Measured properties

In the laboratory, CdCr2Se4 (spinel, bulk, n-type doped) shows a Curie temperature of 130 K.
According to lab measurements, Pt35Mn65 (approximate) has a Curie temperature of 250 K.